Reported measurements

composition, source, Néel temperature [K]
NiTiO3, measured, 23
NdS, measured, 8.5
"Er3Al5O12 (Ia-3d, garnet, approximate)", measured, 0.8
"GdMnO3 (film, orthorhombic, epitaxially strained film on (110) SrTiO3)", measured, 41